According to lab measurements, DyS2 (tetragonal) has a density of 6.48 g/cm³.

In the laboratory, TiO (293 K) shows a density of 4.92 g/cm³.

According to lab measurements, ZrC (300 K) has a density of 6.4 g/cm³.

In the laboratory, Li (155 K) shows a density of 0.5421 g/cm³.

According to lab measurements, ZnS (F-43m, sphalerite, specific gravity of mineral) has a density of 4.1 g/cm³.

In the laboratory, CaAl2Si3O10(H2O)3 (scolecite, natural crystal, Brazil) shows a density of 2.21 g/cm³.

According to lab measurements, MgSiO3 (Pbcn, protoenstatite, 298 K) has a density of 3.101 g/cm³.

In the laboratory, Cu0.530Ni0.470 (nominal Cu-45 wt% Ni) shows a density of 8.9 g/cm³.

In the laboratory, U (α, orthorhombic, 298 K) shows a density of 18.97 g/cm³.

In the laboratory, Au (298 K) shows a density of 19 g/cm³.

In the laboratory, H2O (ice) shows a density of 0.914 g/cm³.

In the laboratory, B shows a density of 2.48 g/cm³.

In the laboratory, Mo3Si (Pm-3n, A15, from lattice constants) shows a density of 8.97 g/cm³.

In the laboratory, Al6(PO4)4(OH)6(H2O)11 (kobokoboite, triclinic) shows a density of 2.287 g/cm³.

According to lab measurements, Mg5(SiO4)2F2 (chondrodite) has a density of 3.2 g/cm³.

According to lab measurements, Si3N4 (discontinuous fibre) has a density of 3.2 g/cm³.